| composition | cohesive energy [eV per atom], lab-measured |
|---|---|
| AlAs (bulk 3D crystal) | 3.78 |
| ZnSe | 2.58 |
| Si (Fd-3m, diamond) | 4.7 |
| Cu (heat of vaporisation to atoms) | 3.49 |
| Lu (hexagonal) | 4.43 |
| Pd (heat of atomization) | 3.9 |
| Fe (α) | 4.29 |
| Cu (sublimation enthalpy at 298 K, 298 K) | 3.67 |
| Mg | 1.51 |
| Au (Fm-3m, fcc, heat of evaporation at 298 K, 298 K) | 3.786 |
| TeBr4 | 1.76 |
| B | 5.92 |